Reported measurements

composition	reflectance (measured) [%]
SnO2 (at 625 nm, cassiterite, mean over natural grains, unpolarised light)	11.7
Bi (at 600 nm, native bismuth, unpolarised, mean of many mineral grains)	64.5